- SnO (298 K): heat capacity (measured) 10.59 cal/(mol K)
- ZrO2 (amorphous): heat capacity (measured) 13.13 cal/(mol K)
- Ba(IO3)2 (298 K): heat capacity (measured) 44.8 cal/(mol K)
- Si (crystalline; mean over a temperature interval centred on T, 297 K): heat capacity (measured) 4.84 cal/(mol K)
- La2(MoO4)3 (273 to 307 K): heat capacity (measured) 86 cal/(mol K)
- B (298 K): heat capacity (measured) 2.6 cal/(mol K)
- SrBr2(H2O)1 (mean over temperature range, 276 to 370 K): heat capacity (measured) 28.9 cal/(mol K)
- CeAl2 (293 K): heat capacity (measured) 17.85 cal/(mol K)
- Lu (hcp, 298 K): heat capacity (measured) 6.4 cal/(mol K)
- Na2O: heat capacity (measured) 17.44 cal/(mol K)
- Fe3C (cementite, 298 K): heat capacity (measured) 25.3 cal/(mol K)
- UN (Fm-3m, NaCl type, 298 K): heat capacity (measured) 11.31 cal/(mol K)
- V (Im-3m, bcc): heat capacity (measured) 5.905 cal/(mol K)
- InSe (298 K): heat capacity (measured) 12.023 cal/(mol K)
- MgCr2O4 (298 K): heat capacity (measured) 30.32 cal/(mol K)
- GeS2 (298 K): heat capacity (measured) 15.702 cal/(mol K)
- Zr(SO4)2 (298.15 K): heat capacity (measured) 41 cal/(mol K)
- ZnTe (298 K): heat capacity (measured) 11.876 cal/(mol K)
- Se (amorphous, vitreous, 298 K): heat capacity (measured) 6.125 cal/(mol K)
- BaZrO3 (298 K): heat capacity (measured) 24.31 cal/(mol K)
- EuS (298 K): heat capacity (measured) 11.993 cal/(mol K)
- SnS2 (298 K): heat capacity (measured) 16.762 cal/(mol K)
- Ag2WO4 (298 K): heat capacity (measured) 35.47 cal/(mol K)
- Y (298 K): heat capacity (measured) 6.5 cal/(mol K)